Reported measurements

## K3C60 (minimum versus K content)
Experimental results
resistivity: 2500 μΩ cm

## Pb (ideally pure element, intrinsic part, 295 K)
Experimental results
resistivity: 21 μΩ cm

## Mg (P63/mmc, hcp, in the basal plane)
Experimental results
resistivity: 4.6 μΩ cm

## Mo (electrical conductivity, 298 K)
Experimental results
resistivity: 5 μΩ cm

## TiB2
Experimental results
resistivity: 6 μΩ cm

## ZrTe5 (Cmcm, approximate, 298 K)
Experimental results
resistivity: 650 μΩ cm

## Be (293 K)
Experimental results
resistivity: 3.2 μΩ cm

## ZrSi2 (high-purity bulk)
Experimental results
resistivity: 35 μΩ cm

## Ag0.7Pd0.3 (293 K)
Experimental results
resistivity: 15 μΩ cm

## ErP0.6As0.4 (film, epitaxial film, 298 K)
Experimental results
resistivity: 80 μΩ cm

## Sn (I41/amd, β (white tin), 473 K)
Experimental results
resistivity: 20 μΩ cm

## Dy (polycrystal, 1473.2 K)
Experimental results
resistivity: 184 μΩ cm

## Cu (film, thin-film electrode)
Experimental results
resistivity: 2.1 μΩ cm

## Au (Fm-3m, fcc, 295 K)
Experimental results
resistivity: 2.2 μΩ cm

## Sn (I41/amd, β, in the basal plane)
Experimental results
resistivity: 9.2 μΩ cm

## Ru (P63/mmc, hcp, 273 K)
Experimental results
resistivity: 6.6 μΩ cm

## K (291 K)
Experimental results
resistivity: 7.1 μΩ cm

## C (graphite, natural crystal, sample EP-14, in the basal plane, 77.4 K)
Experimental results
resistivity: 20 μΩ cm

## RuO2
Experimental results
resistivity: 65 μΩ cm

## Sn (ideal, residual resistivity subtracted, 80 K)
Experimental results
resistivity: 2.1 μΩ cm

## Ni0.929Al0.071 (annealed, 298 K)
Experimental results
resistivity: 25 μΩ cm

## C6Eu (stage-1 graphite intercalation compound, in the basal plane, 298 K)
Experimental results
resistivity: 50 μΩ cm

## Fe78Si9B13 (amorphous, 25 um thick)
Experimental results
resistivity: 130 μΩ cm

## Au (298 K)
Experimental results
resistivity: 2.3 μΩ cm

## Ni0.711Cr0.211Si0.078 (annealed 400 C 1 h, nominal composition converted from wt%)
Experimental results
resistivity: 125 μΩ cm

## C8K (stage 1, along c, 300 K)
Experimental results
resistivity: 515 μΩ cm

## Ta3Ge
Experimental results
resistivity: 331 μΩ cm

## Hf (hexagonal, 273 K)
Experimental results
resistivity: 29 μΩ cm

## WSi2 (film, co-sputtered alloy, sintered at 1000 C)
Experimental results
resistivity: 70 μΩ cm

## Ag (99.99 wt% min purity)
Experimental results
resistivity: 1.6 μΩ cm

## Hf
Experimental results
resistivity: 32 μΩ cm

## Ce (293 K)
Experimental results
resistivity: 77 μΩ cm